Laboratory data

By experiment, one obtains for KCu7TeO4(SO4)5Cl (P4/ncc, at 589 nm, nabokoite, in the basal plane) a refractive index of 1.8. By experiment, one obtains for Bi12SiO20 (I23, at 633 nm) a refractive index of 2.5.